Laboratory data

According to lab measurements, La0.875Ba0.125Mn0.875Ti0.125O3 (Pnma, orthorhombic perovskite, ferromagnetic component only, for Mn, 4.2 K) has an ordered moment of 2.9 μB.
In the laboratory, NpFe2 (Fd-3m, for Fe) shows an ordered moment of 1.35 μB.
According to lab measurements, TbCo3B2 (for Tb, 10 K) has an ordered moment of 5.6 μB.
According to lab measurements, Tm (low temperature, antiphase domain structure, for Tm) has an ordered moment of 7 μB.
According to lab measurements, FeNi3 (for Ni) has an ordered moment of 0.62 μB.
In the laboratory, NiO (Fm-3m, NaCl type, for Ni) shows an ordered moment of 1.8 μB.
According to lab measurements, Fe2.625Cr0.375Al0.5Si0.5 (Fm-3m, powder, DO3, Cr on B and D sites, antiparallel to Fe, nominal composition, for Cr, 10 K) has an ordered moment of 1.62 μB.
According to lab measurements, ErFe2Si2 (for Er) has an ordered moment of 7.4 μB.
According to lab measurements, Nd5Fe2B6 (for Fe, 1.8 K) has an ordered moment of 0.8 μB.
According to lab measurements, PbFe0.5Nb0.5O3 (R3, polycrystal, rhombohedral perovskite, for Fe, 77 K) has an ordered moment of 0.8 μB.
In the laboratory, UPt3 (for U) shows an ordered moment of 0.02 μB.
In the laboratory, MnBi (P63/mmc, powder, NiAs type, magnetic form factor extrapolated to zero scattering vector, for Mn, 293 K) shows an ordered moment of 3.8 μB.